Pt (polycrystal, 293 K) by measurement -> transverse speed of sound 1681 m/s
Zn4Si2O7(OH)2(H2O) (hemimorphite, single observed shear mode, near a-b plane; along = direction cosines, along [-0.033,0.999,-0.014], 298 K) by measurement -> transverse speed of sound 2701 m/s